Reported measurements

ZrSi2 by measurement -> work function 3.95 eV
Te (hexagonal) by measurement -> work function 4.72 eV
Ag (film, equilibrated at 300 C) by measurement -> work function 4.38 eV
NdS (1500 K) by measurement -> work function 3.69 eV